In the laboratory, TiC (microhardness, load-dependent, approximate guide value) shows a Vickers hardness of 3200 kgf/mm². In the laboratory, Si shows a Vickers hardness of 940 kgf/mm². According to lab measurements, Sb2S3 (stibnite, natural mineral, mean of reported values) has a Vickers hardness of 98 kgf/mm². In the laboratory, CaF2 (fluorite) shows a Vickers hardness of 180 kgf/mm². According to lab measurements, CaAl12O19 (hexagonal) has a Vickers hardness of 2200 kgf/mm². According to lab measurements, Si3N4 (P31c, (100) face, α, HV 0.3) has a Vickers hardness of 3660 kgf/mm². In the laboratory, KH2PO4 (mean value) shows a Vickers hardness of 150 kgf/mm². According to lab measurements, FeAs2 (loellingite, perpendicular to elongation) has a Vickers hardness of 486 kgf/mm². In the laboratory, B2O3 (amorphous) shows a Vickers hardness of 205 kgf/mm². In the laboratory, Mo0.947Re0.053 (300 K) shows a Vickers hardness of 158 kgf/mm². According to lab measurements, SiC (ceramic, sintered) has a Vickers hardness of 2800 kgf/mm². According to lab measurements, Ag3SbS3 (pyrargyrite, natural mineral, 100 g load, parallel to cleavage) has a Vickers hardness of 106 kgf/mm². In the laboratory, NaF (Fm-3m, NaCl structure, 77 K) shows a Vickers hardness of 200 kgf/mm². In the laboratory, Cr3C2 (orthorhombic, 50 kg load) shows a Vickers hardness of 1400 kgf/mm². According to lab measurements, MnSe (Fm-3m, NaCl type, 298 K) has a Vickers hardness of 47 kgf/mm². In the laboratory, Ag (film, as electrodeposited, cyanide bath at 40 C, 120 g/l free KCN) shows a Vickers hardness of 78 kgf/mm². According to lab measurements, Ti (polycrystal, plasma e-beam melted ingot; 290 ppm O, 9 ppm H, 200 ppm C) has a Vickers hardness of 159 kgf/mm². In the laboratory, ThO2 shows a Vickers hardness of 950 kgf/mm². In the laboratory, Al2O3 (ceramic, engineering ceramic, not fully dense (3.7 g/cm3)) shows a Vickers hardness of 2000 kgf/mm². According to lab measurements, VSi2 (hexagonal, microhardness, 50 g load) has a Vickers hardness of 1090 kgf/mm². According to lab measurements, Ag0.9902Mn0.0098 has a Vickers hardness of 31 kgf/mm². According to lab measurements, Nb (polycrystal, bcc, 99.97 wt% pure, recrystallized) has a Vickers hardness of 65 kgf/mm². In the laboratory, VB2 (highest reported value, mostly sintered specimens) shows a Vickers hardness of 2100 kgf/mm². In the laboratory, FeS2 (Pa-3, pyrite, natural, pyrite I, trace Co and Ni) shows a Vickers hardness of 1500 kgf/mm². According to lab measurements, EuSe (Fm-3m, NaCl type) has a Vickers hardness of 119 kgf/mm². In the laboratory, Al66Ti23Fe6V5 (Pm-3m, L1_2, 298 K) shows a Vickers hardness of 200 kgf/mm². According to lab measurements, SiO2 (50 g load, perpendicular to optic axis) has a Vickers hardness of 1103 kgf/mm². According to lab measurements, Al2O3 (ceramic, single-phase, 21 um grains, density 3.79 g/cm3) has a Vickers hardness of 1873 kgf/mm². According to lab measurements, Sn (typical value) has a Vickers hardness of 5 kgf/mm². In the laboratory, MoB2 (P6/mmm, AlB2 type) shows a Vickers hardness of 2200 kgf/mm². In the laboratory, CaF2 ((111) face, fluorite, at 10 um indent diagonal) shows a Vickers hardness of 185 kgf/mm². According to lab measurements, Zr0.954Ti0.046O2 (film, tetragonal, 5.7% porosity, 3 wt% TiO2 doped) has a Vickers hardness of 1363 kgf/mm².